- NpO2 (from Curie-Weiss behaviour, for Np): effective paramagnetic moment (experimental) 2.95 μB